Values from experiment

| composition | activation energy of ionic conduction [kcal/mol], measured |
|---|---|
| Zr0.85Ca0.15O1.85 (Fm-3m, ceramic, fluorite, for O, 823 to 1473 K) | 30 |
| KH2PO4 (near room temperature, below intrinsic range, for H) | 13 |
| AgCl (for Ag) | 8 |
| NH4Cl (solid, Cd-doped, for H, 273 to 385 K) | 17.3 |
| SiO2 (amorphous, fused silica, synthetic fused silica with about 4e-7 % Na impurity, for Na) | 34 |
| KH2PO4 (extrinsic, sulphate doped, approximate, for H) | 12 |
| Zr(NaPO4)2(H2O)3 (α, for Na) | 4.6 |
| Zr0.86Nd0.28O2.14 (ceramic, for O, 673 to 1073 K) | 27 |
| LiAl11O17 (β-alumina, high-temperature region, for Li) | 8.54 |
| NH4H2PO4 (for H, 358 to 413 K) | 20.4 |
| Zr0.85Sm0.3O2.15 (ZrO2 + 15 mol% Sm2O3, for O) | 26.1 |
| Zr0.9Y0.2O2.1 (for O, 573 to 1073 K) | 26 |
| Cu2HgI4 (for Cu, 340 K) | 13.6 |
| AgBr (for Ag) | 7 |
| Cu2HgI4 (α, for Cu, 340 to 353 K) | 13.6 |
| NH4Cl (CsCl type, intrinsic, for H) | 27 |
| NH4Cl (solid, for H, 403 to 453 K) | 29 |
| TlAl11O17 (P63/mmc, β-alumina, for Tl, 253 to 1073 K) | 8.18 |
| NH4Cl (solid, for H, 312 to 439 K) | 26.6 |
| Y0.97Ca0.03O1.485 (ceramic, 3 mol% CaO, oxygen pressure 1e-15 atm, for O, 973 to 1373 K) | 33 |
| KHF2 (α, for H, 373 to 469 K) | 21.7 |
| Zr0.88Sc0.24O2.12 (ceramic, for O, 1073 to 1573 K) | 18 |